Laboratory data

As measured, SiC (β cubic, 298 K) is found to have a formation enthalpy of -16 kcal/mol.
As measured, MgF2 (298 K) is found to have a formation enthalpy of -264 kcal/mol.
SnO2 (crystalline) was studied experimentally, and its formation enthalpy equals -137 kcal/mol.
KBr (298 K) was studied experimentally, and its formation enthalpy equals -94 kcal/mol.